Values from experiment

As measured, Sr5(PO4)3F (apatite) is found to have a unit cell of a = 9.71 Å, c = 7.28 Å.
As measured, Be3Al2Si6O18 (P6/mcc, beryl) is found to have a unit cell of a = 9.21 Å, c = 9.2 Å.
Cu3YS3 (P-3, trigonal) was studied experimentally, and its unit cell equals a = 3.89 Å.
As measured, CsCa2Fe4As4F2 (I4/mmm, 12442 type) is found to have a unit cell of a = 3.881 Å, c = 32.363 Å.
FeAl2O4 (Fd-3m, spinel, after 850 C anneal, inversion 0.163) was studied experimentally, and its unit cell equals a = 8.156 Å.
BaNiP2O7 was studied experimentally, and its unit cell equals a = 5.323 Å, b = 7.58 Å, c = 7.117 Å.
As measured, SrAl3(PO4)(SO4)(OH)6 (R-3m, svanbergite) is found to have a unit cell of a = 6.99 Å.
Zn6Mg3Gd (Z-phase, hexagonal) was studied experimentally, and its unit cell equals a = 14.635 Å, c = 8.761 Å.
As measured, K2CdNi(NO2)6 (J2_1 or related structure) is found to have a unit cell of a = 10.28 Å.
As measured, NiCl2 (R-3m, C19) is found to have a unit cell of c = 17.36 Å.
As measured, CaB2O4 (I (orthorhombic)) is found to have a unit cell of a = 6.214 Å, b = 11.604 Å, c = 4.284 Å.
Mg2B2O5 (suanite, natural mineral, trace Mn) was studied experimentally, and its unit cell equals a = 12.319 Å, b = 3.121 Å, c = 9.21 Å.